Researchers measured Fe2SiO4 (fayalite (olivine), adiabatic, recommended from several dynamic techniques, 298 K) and found that its elastic constant C11 is 266 GPa.
Researchers measured TiC (Fm-3m, NaCl structure) and found that its elastic constant C11 is 500 GPa.
Researchers measured Yb (Fm-3m, fcc) and found that its elastic constant C11 is 19 GPa.
Researchers measured InAs0.91Sb0.09 and found that its elastic constant C11 is 74 GPa.
When AgBr (Fm-3m, rock salt) is measured, the elastic constant C11 is 56 GPa.
When Mg (hexagonal, adiabatic, 298 K) is measured, the elastic constant C11 is 59 GPa.
Researchers measured KCl and found that its elastic constant C11 is 44 GPa.
When CaMgSiO4 (monticellite (olivine), 298 K) is measured, the elastic constant C11 is 216 GPa.
Researchers measured K2SO4 (orthorhombic, 293 K) and found that its elastic constant C11 is 54 GPa.
When C (Fd-3m, diamond, adiabatic, 298 K) is measured, the elastic constant C11 is 1080 GPa.
Researchers measured SiO2 (quartz, trigonal) and found that its elastic constant C11 is 87 GPa.
Researchers measured NbSe2 and found that its elastic constant C11 is 106 GPa.
Researchers measured Si (Fd-3m, diamond, 293 K) and found that its elastic constant C11 is 166 GPa.
Researchers measured Xe (Fm-3m, fcc, 10 K) and found that its elastic constant C11 is 5.3 GPa.
When KCl (Fm-3m, NaCl type, adiabatic, 298 K) is measured, the elastic constant C11 is 41 GPa.
Researchers measured RbBr (cubic, 300 K) and found that its elastic constant C11 is 32 GPa.
When NH4Br (cubic, 300 K) is measured, the elastic constant C11 is 34 GPa.
Researchers measured CaCO3 (R-3c, calcite, 498 K) and found that its elastic constant C11 is 136 GPa.
When Cu (Fm-3m, fcc, 298 K) is measured, the elastic constant C11 is 168 GPa.
Researchers measured Fe (Im-3m, α (bcc)) and found that its elastic constant C11 is 240 GPa.
Researchers measured ZnO (P63mc, wurtzite) and found that its elastic constant C11 is 210 GPa.
Researchers measured GaSb (302 K) and found that its elastic constant C11 is 90 GPa.
Researchers measured NaI and found that its elastic constant C11 is 29 GPa.
When Pt is measured, the elastic constant C11 is 346 GPa.